Reported measurements

When CaO (surface enthalpy, 298 K) is measured, the mean surface energy is 1.3 J/m².
When Cu (in helium or hydrogen, 1279 K) is measured, the mean surface energy is 1.7 J/m².
When Ag (solid-vapor) is measured, the mean surface energy is 1.2 J/m².
Researchers measured Cu (fcc) and found that its mean surface energy is 1.7 J/m².
Researchers measured H2O (ice, solid just below melting point, approximate) and found that its mean surface energy is 0.11 J/m².
Researchers measured CeO2 (powder, surface enthalpy, anhydrous surface, from nanoparticles) and found that its mean surface energy is 1.2 J/m².
When MgO is measured, the mean surface energy is 1.1 J/m².
When Al2O3 is measured, the mean surface energy is 1 J/m².
Researchers measured Cr (1673 K) and found that its mean surface energy is 2.3 J/m².
Researchers measured Cr (bcc) and found that its mean surface energy is 2.2 J/m².
When Ag (solid, extrapolated to melting point, 1234 K) is measured, the mean surface energy is 1.1 J/m².
When Al (solid-vapor, at the melting point) is measured, the mean surface energy is 1.1 J/m².
When Cr (in argon, 1873 K) is measured, the mean surface energy is 2.4 J/m².
Researchers measured FeOOH (lepidocrocite (γ), surface enthalpy, unhydrated surface) and found that its mean surface energy is 0.62 J/m².
Researchers measured KCl (surface enthalpy) and found that its mean surface energy is 0.25 J/m².
Researchers measured Ag (polycrystal, surface free energy, wire in He, 1148 to 1205 K) and found that its mean surface energy is 1.1 J/m².
When NaCl (powder, internal surface energy (enthalpy), not free energy, 298 K) is measured, the mean surface energy is 0.28 J/m².
Researchers measured Au (solid-vapour, without chemisorbed oxygen) and found that its mean surface energy is 1.4 J/m².
Researchers measured BaF2 and found that its mean surface energy is 0.28 J/m².
Researchers measured Al2O3 (from equilibrium with liquid nickel) and found that its mean surface energy is 1 J/m².